Reported measurements

| compound | superconducting temperature [K], measured |
|---|---|
| YBa2Cu4O8 (approximate, highest reported, p-type) | 80 |
| YBa2Cu3O7 (film, 100 nm film on LaAlO3, pulsed laser deposited, 3 K wide transition, slightly reduced Tc) | 84 |
| YBaSrCu3O7 (ceramic, orthorhombic distorted perovskite, onset; oxygen content 7-y, y not determined; sintered in air) | 88 |
| Bi2.2Sr2Ca0.8Cu2O8 (Fmmm, orthorhombic, approximate) | 84 |